Al2O3 (trigonal, average index) by measurement -> refractive index 1.76
RbH2AsO4 (at 589 nm, tetragonal, in the basal plane) by measurement -> refractive index 1.5603
AlAs (approximate) by measurement -> refractive index 3.1
CaMgSi2O6 (at 589 nm, diopside, natural mineral, representative value, middle principal value) by measurement -> refractive index 1.68
Fe2SiO4 (Pnma, at 589 nm, fayalite, middle principal value) by measurement -> refractive index 1.864
BeO (at 550 nm, thin-film databook value) by measurement -> refractive index 1.72
GaP (at 1150 nm, cubic -43m) by measurement -> refractive index 3.1
ZnFe2O4 (Fd-3m, at 671 nm, franklinite, approximate, Li light, natural mineral) by measurement -> refractive index 2.36
SiO2 (at 630 nm, quartz, in the basal plane) by measurement -> refractive index 1.546
Yb2O3 (film, at 630 nm, substrate at 30 C) by measurement -> refractive index 1.75
Na2HPO4(H2O)12 (at 671 nm, middle principal value) by measurement -> refractive index 1.433
NaPO3(H2O)2 (at 589 nm, uniaxial, along c) by measurement -> refractive index 1.432
NaAlSi3O8 (at 589 nm, albite, mineral, up to 10% anorthite, middle principal value) by measurement -> refractive index 1.53
PbTe (at 8266 nm) by measurement -> refractive index 5.76
HgI2 (at 589 nm, red, along c, 298 K) by measurement -> refractive index 2.455
BaFeSi4O10 (P4/ncc, at 589 nm, gillespite, synthetic, along c) by measurement -> refractive index 1.617